{"formula": "LiGaO2 (orthorhombic, class 2mm, piezoelectrically stiffened shear mode v4D)", "source": "measured", "transverse speed of sound [m/s]": 3500}
{"formula": "Ti (hexagonal, polarised parallel to c, in the basal plane)", "source": "measured", "transverse speed of sound [m/s]": 3220}